Measured properties

LiTaO3 (along X) by measurement -> static permittivity 42.6
BeO (infrared Lorentz oscillator parameter) by measurement -> static permittivity 7.13
BaTiO3 (in the basal plane) by measurement -> static permittivity 3600
MoO3 (at 10 kHz, 77 K) by measurement -> static permittivity 12
AlN (ceramic, at 1 MHz, 298 K) by measurement -> static permittivity 8
CdTe by measurement -> static permittivity 10
Al2O3 (ceramic, 30 MHz to 2.5 GHz, 298 K) by measurement -> static permittivity 8.9
Ba4Nd9.3Ti18O54 (ceramic) by measurement -> static permittivity 85
Bi0.5Na0.5TiO3 (ceramic, perovskite, at 100 kHz, 95% dense, 298 K) by measurement -> static permittivity 705
CdS (greenockite, clamped, in the basal plane) by measurement -> static permittivity 8.67
CdS (in the basal plane) by measurement -> static permittivity 8.58
ZnO (component for longitudinal acoustic mode, 300 K) by measurement -> static permittivity 8.84
Al2O3 (film, deposited tunnel barrier oxide) by measurement -> static permittivity 9.03
Ba3LaTa3O12 (ceramic, microwave frequency) by measurement -> static permittivity 39.4
Al2O3 (ceramic, 99 wt% alumina, at 1 kHz) by measurement -> static permittivity 9.8
ZrTiO4 by measurement -> static permittivity 42